Experimental results

| formula | monoclinic angle β [°], experimental |
|---|---|
| InTeBr (monoclinic) | 95.6 |
| LiFeBO3 (monoclinic) | 91.36 |